- Au (for Cu, 973 to 1179 K): diffusion prefactor D0 (experimental) 0.105 cm²/s
- W (for Re, 2939 to 3501 K): diffusion prefactor D0 (experimental) 275 cm²/s
- Zr (Im-3m, polycrystal, β, for Ag, 1224 to 1463 K): diffusion prefactor D0 (experimental) 0.00057 cm²/s
- Fe (α, for Co, 1073 to 1773 K): diffusion prefactor D0 (experimental) 6.6 cm²/s
- CdTe (for O, 923 to 1173 K): diffusion prefactor D0 (experimental) 6e-10 cm²/s
- Ti (polycrystal, β, high-energy term of two-exponential fit, for Ti, 1171 to 1813 K): diffusion prefactor D0 (experimental) 1.09 cm²/s
- Fe0.48Al0.52 (polycrystal, for Co): diffusion prefactor D0 (experimental) 148 cm²/s
- CdO (for O, 903 to 1128 K): diffusion prefactor D0 (experimental) 3800000 cm²/s
- W (0.13 at.% Fe, for Fe, 2200 to 2800 K): diffusion prefactor D0 (experimental) 11.5 cm²/s
- Cu (interdiffusion, zero Si limit, for Si, 973 to 1073 K): diffusion prefactor D0 (experimental) 0.037 cm²/s
- Fe (γ (fcc), self-diffusion, for Fe): diffusion prefactor D0 (experimental) 0.4 cm²/s
- SiO2 (amorphous, film, thermally grown film, Na+ drift, trapping excluded, for Na, 310 to 450 K): diffusion prefactor D0 (experimental) 0.033 cm²/s
- Zr (β, chemical diffusion, 0-3.9 at.% Sn, for Sn, 1373 to 1573 K): diffusion prefactor D0 (experimental) 0.00069 cm²/s
- Fe (γ, fcc, for Fe): diffusion prefactor D0 (experimental) 0.4 cm²/s
- MgO (for Co, 1273 to 2123 K): diffusion prefactor D0 (experimental) 5.78e-05 cm²/s
- TiAl (γ, 53-56 at.% Al, for Al): diffusion prefactor D0 (experimental) 211 cm²/s
- Si (for Li, 700 to 1100 K): diffusion prefactor D0 (experimental) 0.0023 cm²/s
- Zr0.9946Sn0.0054 (for Sn, 1273 to 1523 K): diffusion prefactor D0 (experimental) 0.02 cm²/s
- Pd (α, for D, 218 to 333 K): diffusion prefactor D0 (experimental) 0.0017 cm²/s
- GaAs (high Si concentration, SiO2 cap, for Si): diffusion prefactor D0 (experimental) 0.11 cm²/s
- Si (interstitial B migration, heavily boron-doped, not equilibrium dopant diffusion, for B): diffusion prefactor D0 (experimental) 0.04 cm²/s
- Ni (for D, 683 to 923 K): diffusion prefactor D0 (experimental) 0.00476 cm²/s
- Al (0.5 at.% Si, for Si, 740 to 870 K): diffusion prefactor D0 (experimental) 0.9 cm²/s
- NaCl (for I, 800 to 970 K): diffusion prefactor D0 (experimental) 500 cm²/s
- Ti (Im-3m, polycrystal, β, lower-energy term of two listed, for V, 1173 to 1818 K): diffusion prefactor D0 (experimental) 0.00031 cm²/s
- Tl (polycrystal, bcc, for Ag, 513 to 573 K): diffusion prefactor D0 (experimental) 0.042 cm²/s
- W (chemical diffusion, for Li, 1363 to 1503 K): diffusion prefactor D0 (experimental) 5 cm²/s
- Fe0.839Cr0.161 (for Fe, 868 to 950 K): diffusion prefactor D0 (experimental) 1.25 cm²/s
- Ni0.322Pd0.678 (chemical interdiffusion, for Ni, 900 to 1200 K): diffusion prefactor D0 (experimental) 0.55 cm²/s
- Fe (Fm-3m, γ, for Fe): diffusion prefactor D0 (experimental) 0.19 cm²/s
- Ta (Im-3m, bcc, dilute H, below 200 K, for H): diffusion prefactor D0 (experimental) 2e-06 cm²/s
- Si (intrinsic, tracer self-diffusion, for Si, 1103 to 1473 K): diffusion prefactor D0 (experimental) 20 cm²/s